Researchers measured MoSi2 (I4/mmm, C11b, 0 K values, 0 K) and found that its elastic constant C44 is 207 GPa.
When Ca3Al2Si3O12 (Ia-3d, grossular, garnet, 99 mol% grossular, 298 K) is measured, the elastic constant C44 is 105 GPa.